formula, source, unit cell
"YCa2Zr2Fe3O12 (Ia-3d, garnet)", experimental, a = 12.68 Å
"V55Fe6.4Ti20.5Cr18.1 (Im-3m, bcc)", experimental, a = 3.03 Å
Zn3(AsO4)2(H2O)8 (köttigite), experimental, b = 13.31 Å
"Kr (Fm-3m, fcc, 4 K)", experimental, a = 5.64 Å
"InGaMnO4 (R-3m, (1,1)-type)", experimental, a = 3.33 Å
"TiSi (yeite, FeB type, natural micrometre-sized inclusion)", experimental, "a = 6.55 Å, b = 3.64 Å, c = 4.99 Å"
"Se (monoclinic, first of two monoclinic allotropes)", experimental, a = 9.05 Å
WAl5 (hP12), experimental, "a = 4.9 Å, c = 8.86 Å"